Experimental results

In the laboratory, B4H10 shows a melting point of -119.5 °C. In the laboratory, CdSb2Se3S (incongruent) shows a melting point of 557 °C.